Experimental results

Task: give the experimental result for Si (single acceptor, interstitial, for Ti).
Answer: defect level below the conduction band 0.08 eV

Task: give the experimental result for GaP (isoelectronic electron trap, nearest-neighbour pair, approximate, for Zn-O complex).
Answer: defect level below the conduction band 0.3 eV

Task: give the experimental result for Ge (donor, optical ionization energy, for As).
Answer: defect level below the conduction band 0.015 eV

Task: give the experimental result for ZnO (ceramic, donor, sintered powder, for excess Zn).
Answer: defect level below the conduction band 0.04 eV

Q: What defect level below the conduction band has been measured for Ge (donor, for Bi)?
A: 0.012 eV.

Q: What defect level below the conduction band has been measured for ZnO (P63mc, wurtzite, donor, for Ga)?
A: 0.06 eV.

Task: give the experimental result for Si (acceptor (-/0), negative-U, n-type, for interstitial boron).
Answer: defect level below the conduction band 0.45 eV

Q: What defect level below the conduction band has been measured for Si (donor, CH configuration unstable above 225 K, after low temperature proton implantation, for carbon-hydrogen complex)?
A: 0.22 eV.

Q: What defect level below the conduction band has been measured for SiC (6H, 0/+ transition, semi-insulating, for carbon antisite-carbon vacancy pair, 77 K)?
A: 1.8 eV.

Task: give the experimental result for SiC (film, 4H, donor, cubic site, sublimation-grown film, net doping 4e17 cm-3, for N).
Answer: defect level below the conduction band 0.073 eV

Q: What defect level below the conduction band has been measured for ZnO (donor, first ionisation (0/+), for Zn interstitial)?
A: 0.05 eV.

Q: What defect level below the conduction band has been measured for GaP (one-electron center, thermal energy, for O, 293 K)?
A: 0.89 eV.

Q: What defect level below the conduction band has been measured for CdTe (donor, neutral vacancy, for Te vacancy)?
A: 0.018 eV.

Q: What defect level below the conduction band has been measured for CdTe (donor, +/2+ transition, V-doped crystals, for Te antisite on Cd site)?
A: 0.2 eV.

Task: give the experimental result for SiC (P63mc, 6H, donor, for N).
Answer: defect level below the conduction band 0.14 eV

Task: give the experimental result for C (diamond, deep donor, substitutional, thermal ionization energy, for N, 77 K).
Answer: defect level below the conduction band 1.7 eV